Laboratory data

composition	density (experimental) [g/cm³]
MnSn(OH)6 (P42/n, tetrawickmanite)	3.65
BiOCl (tetragonal, 298 K)	7.72
Pd40Cu30Ni10P20 (amorphous, as-solidified mold-cast rod)	9.27
TiO2 (P42/mnm, rutile, 298 K)	4.249
Tl2S (R3, carlinite)	8.39
Pd11As2Te2 (Fd-3m, törnroosite, calculated from X-ray cell, natural composition with minor Sn, Sb, Pt)	11.205
U (orthorhombic (α))	19.07
Cr (298 K)	7.2